Laboratory data

compound & method & melting point [°C] \\
\hline
H2SiF2 & experiment & -122 \\
CdO & experiment & 1426 \\
RaBr2 & experiment & 723 \\
Ce2O3 (approximate value) & experiment & 2177 \\
KF(HF)4 & experiment & 72 \\
RbSnI3 & experiment & 310 \\
SbF3 (Ama2) & experiment & 290 \\
InAs (F-43m, zincblende) & experiment & 943 \\
SrCl2 & experiment & 867 \\
UN & experiment & 2900 \\
ReCl5 & experiment & 261 \\
InAs & experiment & 937.9 \\
Si4Br10 & experiment & 64.6 \\
Hg (solid) & experiment & -39 \\
InSb & experiment & 525.2 \\
Ga(GaBr4) & experiment & 166.7 \\